VI3
Gap: 0.7 eV

SbI3(S8)3
Gap: 2.52 eV